Measured properties

| formula | density [g/cm³], measured |
|---|---|
| CaAl2Si6O16(H2O)4 (yugawaralite) | 2.2 |
| Bi2Se3 | 7.66 |
| B(OH)3 | 1.49 |
| TaBr5 (powder, orthorhombic, X-ray density from lattice parameters) | 5.24 |
| BaB2O4 (β, at 273 or 293 K) | 3.84 |
| Ca3(PO4)2 (α) | 2.863 |
| Be (printed as specific gravity) | 1.85 |
| Nd (298 K) | 7.008 |
| PbO2 (β) | 9.375 |
| Al2SiO4F2 (topaz, natural colourless gem) | 3.56 |
| YB66 (cubic, theoretical (X-ray) density) | 2.48 |
| CoBr2 | 4.9 |
| Mg3(BO3)F0.88(OH)2.12 (fluoborite, natural crystal, minor impurities) | 2.89 |
| CaAl2Si2O8 (svyatoslavite) | 2.695 |
| AgGaGe5S12 (orthorhombic) | 3.3373 |
| FeB | 6.75 |